When C (P63/mmc, 2H graphite) is measured, the unit cell is a = 2.47 Å, c = 6.724 Å. When CrTiO3 (R-3c, corundum, 298 K) is measured, the unit cell is a = 5.05 Å, c = 13.63 Å. When BaCu0.2Al3.8 (I4/mmm, CaZn2Al2 type) is measured, the unit cell is a = 4.511 Å, c = 11.357 Å. When PrNi0.67Ge2 (CeNiSi2 type) is measured, the unit cell is a = 4.21 Å, b = 16.68 Å, c = 4.16 Å. Researchers measured Ce3Cl(SiS4)2 (monoclinic) and found that its unit cell is b = 7.702 Å. Researchers measured CuFeSe2 (I-42d, eskebornite) and found that its unit cell is a = 5.518 Å, c = 11.048 Å. When CePt3 (Fd-3m, C15, arc-melted alloy of nominal RE:Pt 1:3) is measured, the unit cell is a = 7.665 Å. Researchers measured Rb7Fe4Te8 and found that its unit cell is a = 20.002 Å, b = 8.978 Å, c = 17.681 Å.